Experimental results

formula & method & optical gap [eV] \\
\hline
ZnO (film, degenerately Al-doped (2 wt% Al2O3 target), sputtered at 3.94 W/cm2, -112 V bias, Tauc plot from transmittance) & experiment & 3.74 \\
Zn0.57Co0.43O (film, 196 nm thick film, Tauc plot) & experiment & 3.52 \\
Cd3P2 (film, n-type, hot wall epitaxy on mica, optical absorption) & experiment & 0.58 \\
InP (direct, square-root fit to above-gap absorption, optical absorption, 298 K) & experiment & 1.35 \\